Laboratory data

As measured, Ca3Al2(SiO4)3 (Ia-3d, grossular garnet, isotropic average from elastic moduli, 1000 K) is found to have a longitudinal speed of sound of 9 km/s.
SrO (Fm-3m, polycrystal, rock salt) was studied experimentally, and its longitudinal speed of sound equals 5.8 km/s.
As measured, Au is found to have a longitudinal speed of sound of 3.3 km/s.
FeCO3 (siderite, isotropic polycrystal average) was studied experimentally, and its longitudinal speed of sound equals 7 km/s.
As measured, FeS2 (Pa-3, pyrite, along [110]) is found to have a longitudinal speed of sound of 7.8 km/s.
Mg60Cu25Gd15 (amorphous) was studied experimentally, and its longitudinal speed of sound equals 4.2 km/s.
As measured, MgSiO3 (Pnma, perovskite, 298 K) is found to have a longitudinal speed of sound of 11 km/s.
As measured, YBa2Cu3O7 (ceramic, orthorhombic, sinter-forged, textured, 98% dense, 12 MHz, along c) is found to have a longitudinal speed of sound of 3.8 km/s.